Measured properties

formula	formation enthalpy (experimental) [kcal/mol]
Ni3S2 (heazlewoodite)	-48.5
AsI3 (298 K)	-15.5
Al4C3 (298 K)	-51.6
ZrSi (298 K)	-35.3
ZrN (NaCl type)	-82.2
AlCl3 (monoclinic, 298 K)	-166.8
NaH (Fm-3m, rock-salt, 298 K)	-13.7
Sr3N2 (Ba3N2 type, 298 K)	-93.4
GaAs (F-43m, zincblende, 300 K)	-18
(N2H4)2(H2SO4) (298 K)	-217.8
RbBO2 (298 K)	-232
MgH2 (P42/mnm, rutile, 298 K)	-17.2
GeO2 (quartz type)	-131.7
Ba(ClO3)2 (298 K)	-182.3
Na3SbO4 (298 K)	-352
Ag2O (298 K)	-7.2
AgBr (298 K)	-24
PrO1.833 (298 K)	-227.7
Fe3C (298 K)	5
AgI	-14.99
HgBr2 (298 K)	-40.8
MnO (rock-salt, 298 K)	-92
Cu2Te (Z, 298 K)	-10
TiCl2 (CdI2 type)	-114
HgPb2	0.05
AuAl (298 K)	-18.5
BeO	-142
NaI (298 K)	-69.5
KNCO	-98.5
Mg5Al2Si3O10(OH)8 (14-Å clinochlore, 298 K)	-2117
Pr(NO3)3 (298 K)	-293.8
FeSi2 (β-lebeanite, 298 K)	-19.4